In the laboratory, CuP2 shows a density of 4.2 g/cm³.
In the laboratory, MgAl2(SO4)4(H2O)22 (P2/m, pickeringite, from unit cell) shows a density of 1.84 g/cm³.
According to lab measurements, TbB6 (cubic, theoretical density) has a density of 5.37 g/cm³.
According to lab measurements, Mg3As2 (Mn2O3 type) has a density of 3.138 g/cm³.
In the laboratory, Na2S (anhydrous, 287 K) shows a density of 1.856 g/cm³.
In the laboratory, PrB6 shows a density of 4.86 g/cm³.
According to lab measurements, PbSO4 (Pnma, anglesite) has a density of 6.323 g/cm³.
In the laboratory, (NH4)2PdS11(H2O)2 (P4/mnc, directly measured density) shows a density of 2.09 g/cm³.